Measured properties

formula & method & unit cell \\
\hline
Cu2Se (berzelianite, cubic) & experiment & a = 5.731 Å \\